{"formula": "TmFe2H3.5 (fanned)", "source": "measured", "magnetic order": "ferrimagnetic"}
{"formula": "Bi0.5Sr0.4Pb0.1Fe0.5Cr0.25Nb0.25O3 (ceramic, double perovskite, pre-sintered twice at 1000 C)", "source": "measured", "magnetic order": "ferromagnetic"}
{"formula": "HoOs2 (P63/mmc, C14 Laves)", "source": "measured", "magnetic order": "ferromagnetic"}
{"formula": "Pr2Fe17 (R-3m, polycrystal, Th2Zn17 type)", "source": "measured", "magnetic order": "ferromagnetic"}
{"formula": "NdTe (Fm-3m, cubic)", "source": "measured", "magnetic order": "antiferromagnetic"}
{"formula": "LaCrO3 (G type)", "source": "measured", "magnetic order": "antiferromagnetic"}
{"formula": "Fe4N (Pm-3m, γ′ antiperovskite, 298 K)", "source": "measured", "magnetic order": "ferromagnetic"}
{"formula": "Ni3Al (Pm-3m, L12, weakly itinerant, stoichiometric Ni75Al25)", "source": "measured", "magnetic order": "ferromagnetic"}
{"formula": "Mn0.89Cu0.11CoGe (P63/mmc, polycrystal, hexagonal Ni2In type, melt-spun ribbon, annealed 800 C 1 h)", "source": "measured", "magnetic order": "ferromagnetic"}
{"formula": "CePt3Si", "source": "measured", "magnetic order": "antiferromagnetic"}
{"formula": "FeBr2 (ferromagnetic layers coupled antiferromagnetically, metamagnetic)", "source": "measured", "magnetic order": "antiferromagnetic"}
{"formula": "La(Fe0.86Al0.14)13 (crystalline compound, ambient pressure)", "source": "measured", "magnetic order": "ferromagnetic"}
{"formula": "CaCrO3 (orthorhombic perovskite)", "source": "measured", "magnetic order": "antiferromagnetic"}
{"formula": "CeSb (below 6 K)", "source": "measured", "magnetic order": "antiferromagnetic"}
{"formula": "CoCl2", "source": "measured", "magnetic order": "antiferromagnetic"}
{"formula": "Cr (powder)", "source": "measured", "magnetic order": "antiferromagnetic"}
{"formula": "TbCoSn", "source": "measured", "magnetic order": "antiferromagnetic"}
{"formula": "Fe2O3 (hematite, below Morin transition near 260 K)", "source": "measured", "magnetic order": "antiferromagnetic"}
{"formula": "VF2 (rutile)", "source": "measured", "magnetic order": "antiferromagnetic"}
{"formula": "CaCu3Fe4O12 (perovskite)", "source": "measured", "magnetic order": "ferrimagnetic"}
{"formula": "Pt3Mn (annealed, atomically ordered)", "source": "measured", "magnetic order": "ferromagnetic"}
{"formula": "MnO (cubic (fcc))", "source": "measured", "magnetic order": "antiferromagnetic"}
{"formula": "CrCl2 (body-centred ordering of the third kind)", "source": "measured", "magnetic order": "antiferromagnetic"}
{"formula": "K0.8Fe1.6Se2 (245-type, Fe-vacancy-ordered ThCr2Si2 type)", "source": "measured", "magnetic order": "antiferromagnetic"}
{"formula": "NdMnO3 (perovskite, weak parasitic ferromagnetism)", "source": "measured", "magnetic order": "antiferromagnetic"}
{"formula": "Fe75P16B6Al3 (amorphous)", "source": "measured", "magnetic order": "ferromagnetic"}
{"formula": "Au4Mn (high degree of long-range atomic order)", "source": "measured", "magnetic order": "ferromagnetic"}
{"formula": "TbRh2Si2", "source": "measured", "magnetic order": "antiferromagnetic"}
{"formula": "FeAsO4(H2O)2 (scorodite)", "source": "measured", "magnetic order": "antiferromagnetic"}
{"formula": "TbMo6S8 (Chevrel phase)", "source": "measured", "magnetic order": "antiferromagnetic"}
{"formula": "USTe (Pnma, PbCl2 type)", "source": "measured", "magnetic order": "ferromagnetic"}
{"formula": "FeBO3 (canted sublattices, weak ferromagnet)", "source": "measured", "magnetic order": "antiferromagnetic"}